Experimental results

formula, source, refractive index
"Ba(UO2)2(PO4)2(H2O)8 (at 589 nm, uranocircite, least principal value)", measured, 1.61
"ThSiO4 (at 589 nm, thorite, anisotropic crystal)", measured, 1.8
BaMnF4 (least principal value), measured, 1.489
"BaCa(CO3)2 (P21/m, at 589 nm, barytocalcite, greatest principal value)", measured, 1.686
"FeSiO3 (Pbca, at 589 nm, orthoferrosilite, least principal value)", measured, 1.772
"CuCl2(H2O)2 (at 589 nm, eriochalcite, greatest principal value)", measured, 1.731
"Mg3B7O13Cl (at 589 nm, boracite, middle principal value)", measured, 1.66
"RbCr(SO4)2(H2O)12 (at 589 nm, alum, relative to air, 285 to 290 K)", measured, 1.4815
Ag (at 4370 nm), measured, 4.34
"LiTaO3 (at 632.8 nm, 3m, near-stoichiometric Li/Ta=0.992, along c)", measured, 2.1762
"Ru (at 729 nm, in the basal plane)", measured, 5.12
"MgSiO3 (Pbca, enstatite, middle principal value)", measured, 1.654
"BaCO3 (at 589 nm, rhombic, least principal value)", measured, 1.529
"Al2Si2O5(OH)4 (at 589 nm, nacrite, mean index, oriented aggregate)", measured, 1.56
"BaNa2MnTiB2Si6O20 (at 589 nm, tienshanite, along c)", measured, 1.653
"Si3N4 (amorphous, film, waveguide layer)", measured, 1.98
"Li2SiF6(H2O)2 (at 589 nm, middle principal value)", measured, 1.298
"CaV6O16(H2O)9 (at 671 nm, hewettite, middle principal value)", measured, 2.18
"SiO (film, at 550 nm, evaporated)", measured, 2
"InP (F-43m, zincblende, wavelength between 540 and 590 nm)", measured, 3.45
"LiNbO3 (at 2000 nm, in the basal plane)", measured, 2.1974
ZnS (at 104.8 nm), measured, 0.76
"Na0.349K0.012Ca0.639Al1.639Si2.361O8 (at 589 nm, labradorite, natural sample, formula from mol% Ab-An-Or, greatest principal value)", measured, 1.571
"Al(UO2)2(VO4)2(OH)(H2O)11 (C2/c, at 589 nm, vanuralite, greatest principal value)", measured, 1.9